compound & method & hole mass [m_e] \\
\hline
Bi (R-3m, semimetal, hole pocket at T point, in the basal plane) & experiment & 0.064 \\
Bi2Te3 (tetradymite, density-of-states, upper valence band, all six pockets, degenerately doped p-type) & experiment & 0.35 \\
InSb (F-43m, zincblende, average over directions, light holes) & experiment & 0.016 \\
Sn (α, zero-gap semiconductor, heavy holes) & experiment & 0.2 \\
InP (cubic (Td), light holes) & experiment & 0.12 \\
Ge (conductivity mass, p-type, heavy holes, 4 K) & experiment & 0.3 \\
InAs (light holes) & experiment & 0.024 \\
Ga0.28In0.72Sb (polycrystal, 300 K) & experiment & 0.2 \\
InP (heavy holes, 300 K) & experiment & 0.72 \\
Ge (averaged mass) & experiment & 0.37 \\
In0.53Ga0.47As (F-43m, zincblende, light holes, 4.2 K) & experiment & 0.05 \\
Si (4.2 K) & experiment & 0.56 \\